Experiment gives Ni0.857Fe2.143O4 (spinel, self-diffusion, in air, for Fe, 1593 K) a diffusion coefficient of 2.9e-10 cm²/s. Experiments find that Cu2Te (α, for Cu, 749 K) has a diffusion coefficient of 1.98e-06 cm²/s.